[lab-measured] RbH2AsO4 (at 546 nm, along c): refractive index = 1.5241
[lab-measured] Mg6Al2(CO3)(OH)16(H2O)4 (at 589 nm, hydrotalcite, along c, 298 K): refractive index = 1.498
[lab-measured] Li(N2H5)SO4 (at 590 nm, along b, 298 K): refractive index = 1.5318
[lab-measured] Cu (film, at 190 nm, evaporated): refractive index = 0.88
[lab-measured] HgCl (at 589 nm, in the basal plane): refractive index = 1.97
[lab-measured] NaH2PO4(H2O)2 (at 589 nm, biaxial crystal): refractive index = 1.4629
[lab-measured] BeAl2O4 (Pnma, chrysoberyl, approximate average for gem material): refractive index = 1.75
[lab-measured] Na0.87Ca0.13Al1.13Si2.87O8 (at 589 nm, plagioclase (oligoclase-albite), natural, An13, least principal value): refractive index = 1.5341
[lab-measured] NiF2 (at 589 nm, tetragonal, along c): refractive index = 1.561
[lab-measured] HgGa2S4 (at 11000 nm, in the basal plane): refractive index = 2.369
[lab-measured] KB5O8(H2O)4 (at 400 nm, along c, 298 K): refractive index = 1.432
[lab-measured] RbMnCl3 (P63/mmc, at 643.3 nm, hexagonal, along c): refractive index = 1.7005
[lab-measured] ZnO (low-intensity index): refractive index = 1.96
[lab-measured] Cu2ZnSnS4 (at 400 nm, 300 K): refractive index = 2.715
[lab-measured] Ca3V2(GeO4)3 (at 589 nm): refractive index = 1.931
[lab-measured] BaTi0.98Fe0.02O3 (film, at 532 nm): refractive index = 2.09